Measured properties

## Rh
Lab-measured results
superconducting temperature: 0.00033 K

## ScRu2
Lab-measured results
superconducting temperature: 2.2 K

## La0.78Ni0.22 (amorphous)
Lab-measured results
superconducting temperature: 3 K

## W2Tc3
Lab-measured results
superconducting temperature: 7.9 K

## ScRu2 (P63/mmc, MgZn2 type)
Lab-measured results
superconducting temperature: 2.2 K

## BaPb0.75Bi0.25O3 (stated for Bi fraction 0.2 to 0.3)
Lab-measured results
superconducting temperature: 12 K

## Nb3Ge (Pm-3n, A15, onset, CVD, unirradiated, about 76 at% Nb)
Lab-measured results
superconducting temperature: 21 K

## Mo0.30V0.70
Lab-measured results
superconducting temperature: 0.76 K

## NbN (film, tunnel junction electrode)
Lab-measured results
superconducting temperature: 15 K

## La1.85Sr0.15Cu0.99Zn0.01O4 (zero resistance, oxygen content 4-y)
Lab-measured results
superconducting temperature: 28 K

## Y0.8Gd0.2Ba1.9Sr0.1Cu3O6.69 (ceramic, orthorhombic, YBa2Cu3O7-δ type)
Lab-measured results
superconducting temperature: 86 K

## TlBa2Ca3Cu4O11 (1234)
Lab-measured results
superconducting temperature: 120 K

## Mo6Na2S8 (hR15 (Mo6PbS8))
Lab-measured results
superconducting temperature: 8.6 K

## TiC (half of normal resistance lost)
Lab-measured results
superconducting temperature: 1.1 K

## HoBa2Cu3O7 (ceramic, intragrain, oxygenated at 1 bar, oxygen content 7-delta above 6.8)
Lab-measured results
superconducting temperature: 92 K

## V3Si
Lab-measured results
superconducting temperature: 17 K

## Nb3Sb (Pm-3n, A15, highest reported, composition may deviate from 3:1)
Lab-measured results
superconducting temperature: 2.2 K

## GdBa2Cu3O7 (orthorhombic 123, approximate; oxygen content given only as 6+delta)
Lab-measured results
superconducting temperature: 90 K

## Ge0.1Si0.9V3 (Pm-3n, A15)
Lab-measured results
superconducting temperature: 14 K

## Nb0.058Mo0.346Re0.139Ru0.380Rh0.077 (hcp)
Lab-measured results
superconducting temperature: 7.5 K

## Nb0.65W0.35
Lab-measured results
superconducting temperature: 1.5 K

## Nb3Au0.95Rh0.05
Lab-measured results
superconducting temperature: 11 K

## BaPtSi3 (I4mm, BaNiSn3 type)
Lab-measured results
superconducting temperature: 2.2 K

## Zr65Nb20Si15 (amorphous)
Lab-measured results
superconducting temperature: 3.1 K

## Nb0.833Ge0.167 (Pm-3n, film, A15, onset)
Lab-measured results
superconducting temperature: 7 K

## Y0.5Er0.5Rh4B4
Lab-measured results
superconducting temperature: 9.5 K

## MgB2 (P6/mmm, film, AlB2 type, approximate, maximum, MBE film)
Lab-measured results
superconducting temperature: 35 K

## RuSr2Gd1.4Ce0.6Cu2O10 (ceramic, Ru1222, onset, annealed in flowing O2)
Lab-measured results
superconducting temperature: 43 K

## Nb3Sn (film, 5000 A thick film)
Lab-measured results
superconducting temperature: 18 K

## YbBa2Cu3O7
Lab-measured results
superconducting temperature: 89 K

## SrTiO3 (cubic perovskite, oxygen-deficient, SrTiO3-delta)
Lab-measured results
superconducting temperature: 0.43 K

## YBa2Cu3O7 (slightly oxygen deficient)
Lab-measured results
superconducting temperature: 93 K